Values from experiment

In the laboratory, KHSO4 (308 K) shows a heat capacity of 139 J/(mol K).
In the laboratory, Na (bcc, 298 K) shows a heat capacity of 28.154 J/(mol K).
In the laboratory, UO3(H2O)2 (298.15 K) shows a heat capacity of 172.07 J/(mol K).
In the laboratory, NbO2 (tetragonal, 298 K) shows a heat capacity of 57.63 J/(mol K).
According to lab measurements, BaF2 (300.69 K) has a heat capacity of 71.04 J/(mol K).
In the laboratory, Tl shows a heat capacity of 28.69 J/(mol K).
In the laboratory, Mn2SiO4 (tephroite, from refitted Cp equation, 298 K) shows a heat capacity of 129.2 J/(mol K).
In the laboratory, Al2O3 (at 273 or 293 K) shows a heat capacity of 79 J/(mol K).
According to lab measurements, Ag2O (powder, finely pulverized, 298 K) has a heat capacity of 65.98 J/(mol K).
In the laboratory, Cu (approximate reference-book value, 293 K) shows a heat capacity of 25.3 J/(mol K).
According to lab measurements, W (bcc) has a heat capacity of 24.71 J/(mol K).
According to lab measurements, Si3N4 (hexagonal, 293 K) has a heat capacity of 100 J/(mol K).
According to lab measurements, ThO2 (298 K) has a heat capacity of 61.96 J/(mol K).
According to lab measurements, NbN (θ, 298.15 K) has a heat capacity of 37.5 J/(mol K).
According to lab measurements, Ni0.88Se (298 K) has a heat capacity of 48.26 J/(mol K).
According to lab measurements, PbS (298 K) has a heat capacity of 49.191 J/(mol K).
In the laboratory, Ru shows a heat capacity of 25.81 J/(mol K).
According to lab measurements, NaN3 (298 K) has a heat capacity of 77 J/(mol K).
In the laboratory, P (white, cubic, 298 K) shows a heat capacity of 23.824 J/(mol K).
According to lab measurements, Ag2SO4 (Fddd, orthorhombic, 298 K) has a heat capacity of 131.4 J/(mol K).
According to lab measurements, Nd (293 K) has a heat capacity of 27.17 J/(mol K).
In the laboratory, B2O3 (298 K) shows a heat capacity of 62.3 J/(mol K).
According to lab measurements, Ti (polycrystal, commercially pure, mean over 0 to 100 C, 273 to 373 K) has a heat capacity of 24.8 J/(mol K).
In the laboratory, Nb (Im-3m, bcc, 293 K) shows a heat capacity of 25.2 J/(mol K).